Task: give the experimental result for Mn9(AsO3)(AsO4)2(OH)9(H2O)2 (Pnma, synadelphite, calculated from X-ray cell).
Answer: density 3.59 g/cm³